Reported measurements

Researchers measured Eu2CuO4 (I4/mmm, ceramic, T', sintered 1000 C, argon annealed 875 C) and found that its unit cell is a = 3.903 Å, c = 11.903 Å.

Researchers measured CaCl2(H2O)6 (P-31m, trigonal) and found that its unit cell is a = 7.86 Å.

Researchers measured Cu2ZnSnS4 (I-4, kesterite) and found that its unit cell is a = 5.432 Å, c = 10.84 Å.

When K2Hg3Ge2S8 (α, orthorhombic) is measured, the unit cell is a = 19.188 Å.

When BaTi0.92Ce0.08O3 (Pm-3m, ceramic, cubic perovskite) is measured, the unit cell is a = 4.042 Å.

When Dy4S3(Si2O7) (tetragonal) is measured, the unit cell is c = 13.616 Å.

Researchers measured SmHg2 (P-3m1, CeCd2 type) and found that its unit cell is a = 4.877 Å.

Researchers measured BaSO4 (orthorhombic) and found that its unit cell is a = 8.89 Å, b = 5.44 Å, c = 7.17 Å.

When BaNa0.5I0.5O3 (perovskite, pseudocubic subcell, cube root of volume per formula unit) is measured, the unit cell is a = 4.165 Å.

Researchers measured ScCoGe (TiNiSi type) and found that its unit cell is a = 6.495 Å, b = 4 Å, c = 7.072 Å.

When LaHg2 (P6/mmm, AlB2 type, structure type tentative) is measured, the unit cell is a = 4.948 Å, c = 3.633 Å.

When Na5Al3F14 (P4/mnc, chiolite) is measured, the unit cell is a = 7.01 Å, c = 10.41 Å.

Researchers measured U (α) and found that its unit cell is a = 2.855 Å, b = 5.859 Å, c = 4.958 Å.

Researchers measured AgZn (hexagonal) and found that its unit cell is a = 7.64 Å, c = 2.82 Å.

When CuCe3GeS7 (hexagonal) is measured, the unit cell is a = 10.225 Å.

When NaMg1.6Fe1.4Al6(BO3)3Si6O18(OH)4 (R3m, powder, tourmaline, natural sample, small Fe3+ fraction) is measured, the unit cell is a = 15.953 Å, c = 7.147 Å.